According to lab measurements, Na2O (α) has a melting point of 1410 K.
According to lab measurements, VC (Fm-3m, rock salt (B1), maximum over the composition range, near VC0.84) has a melting point of 2920 K.
In the laboratory, MgCl2(H2O)6 (incongruent, to tetrahydrate and water) shows a melting point of 390 K.
In the laboratory, Tc shows a melting point of 2420 K.
In the laboratory, FeS (troilite) shows a melting point of 1470 K.
According to lab measurements, ZnTe has a melting point of 1560 K.
In the laboratory, VC0.88 (Fm-3m, B1 (NaCl)) shows a melting point of 3020 K.
According to lab measurements, InBr has a melting point of 548 K.
In the laboratory, InCl3 shows a melting point of 841 K.
In the laboratory, Ar (ccp) shows a melting point of 84 K.
In the laboratory, Ni shows a melting point of 1720 K.
According to lab measurements, Sc has a melting point of 1810 K.
In the laboratory, CsNO2 shows a melting point of 697 K.
According to lab measurements, Os (hcp) has a melting point of 3280 K.
In the laboratory, Tm (α) shows a melting point of 1820 K.
In the laboratory, Na2CO3 (hexagonal) shows a melting point of 1120 K.
According to lab measurements, P4O10 has a melting point of 835 K.
According to lab measurements, Al has a melting point of 933 K.
In the laboratory, HgTe (F-43m, sphalerite) shows a melting point of 943 K.
In the laboratory, RbOH (orthorhombic) shows a melting point of 655 K.
In the laboratory, Sn (A5) shows a melting point of 505 K.
According to lab measurements, (NH4)2SO4 has a melting point of 786 K.
According to lab measurements, LaF3 (α) has a melting point of 1770 K.
According to lab measurements, CrCs2P3O10 has a melting point of 1310 K.
According to lab measurements, ZrN has a melting point of 3260 K.
In the laboratory, H2 (solid, triple point, equilibrium ortho-para composition) shows a melting point of 14 K.
According to lab measurements, Se (gray (γ), hexagonal) has a melting point of 494 K.
In the laboratory, ThO2 (approximate) shows a melting point of 3570 K.
In the laboratory, BeO shows a melting point of 2700 K.
In the laboratory, MoNb shows a melting point of 2830 K.
According to lab measurements, Pd has a melting point of 1830 K.
In the laboratory, W (bcc) shows a melting point of 3650 K.